Experimental results

By experiment, one obtains for KFe(Fe(CN)6) (Prussian Blue, relative to bcc Fe; high-spin Fe3+ site bonded to N, for Fe) an isomer shift of 0.4 mm/s.
By experiment, one obtains for K3Fe(CN)6 (relative to iron metal at 290 K, for Fe, 77 K) an isomer shift of -0.03 mm/s.
By experiment, one obtains for Fe (dilute Au impurity in host (197Pt-doped), relative to Au metal, for Au, 4.2 K) an isomer shift of 5.4 mm/s.
By experiment, one obtains for Xe (solid, relative to Xe hydroquinone clathrate, for Xe, 4.2 K) an isomer shift of -0.05 mm/s.
Measurements on ZnS (P63mc, wurtzite, 1-5% Fe impurity, doublet, relative to metallic iron, for Fe, 77 K) yield an isomer shift of 0.69 mm/s.
Measurements on Na2Fe5Si8O22(OH)2 (riebeckite, relative to metallic Fe; Fe2+ at M1 site, for Fe, 298 K) yield an isomer shift of 1.14 mm/s.
By experiment, one obtains for FeNb0.5W0.5O4 (Fe3+ doublet, relative to Rh matrix, for Fe, 77 K) an isomer shift of 0.41 mm/s.
By experiment, one obtains for SnF4 (relative to alpha-Sn, for Sn) an isomer shift of -2.5 mm/s.
Measurements on Fe2O3 (R-3c, hematite, relative to metallic iron; mineral in coal, for Fe, 298 K) yield an isomer shift of 0.38 mm/s.
By experiment, one obtains for Fe3O4 (powder, magnetite, A site; relative to α-Fe, for Fe, 150 K) an isomer shift of 0.41 mm/s.
By experiment, one obtains for Eu(NO3)3(H2O)6 (relative to EuF3, for Eu, 298 K) an isomer shift of 0.09 mm/s.
By experiment, one obtains for TmFe4B (against alpha-Fe, 2d+2c sites, 2 B neighbours, for Fe, 300 K) an isomer shift of -0.2 mm/s.